Task: give the experimental result for Cu0.925Au0.075 (273 K).
Answer: resistivity 5.15 μΩ cm

Task: give the experimental result for YBa2Cu3O6.87 (normal state, just above Tc, along c, 80 K).
Answer: resistivity 18000 μΩ cm

Q: What resistivity has been measured for Cu3Al2 (δ)?
A: 13.4 μΩ cm.

Task: give the experimental result for Ni (wire, 1023 K).
Answer: resistivity 37 μΩ cm

Q: What resistivity has been measured for Hf (273 K)?
A: 29 μΩ cm.

Task: give the experimental result for Ag (pure sample, 273 K).
Answer: resistivity 1.5 μΩ cm

Q: What resistivity has been measured for Ti2AlN (211 MAX phase, sample b, residual resistivity ratio 2.8, 300 K)?
A: 34.3 μΩ cm.

Q: What resistivity has been measured for Pt0.899Ir0.101 (293 K)?
A: 23.6 μΩ cm.